Values from experiment

compound, source, exciton binding energy [meV]
"GaN (P63mc, film, wurtzite, A exciton, approximate, 9 K)", experimental, 25
"CdSe (P63mc, wurtzite)", experimental, 15
ZnSe (free exciton), experimental, 19
"ZnO (P63mc, wurtzite)", experimental, 59.5
"ZnO (A exciton, approximate)", experimental, 60
Si (ground-state exciton effective Rydberg), experimental, 14.7
CuGaS2, experimental, 29
"ZnO (P63mc, wurtzite, C exciton)", experimental, 59
"CsSnI3 (Pnma, γ (orthorhombic perovskite), approximate, 298 K)", experimental, 18
GaAs (approximate), experimental, 4
"Ge (Fd-3m, diamond)", experimental, 4.15
"CuCl (Z3 exciton, at or below 4.2 K)", experimental, 190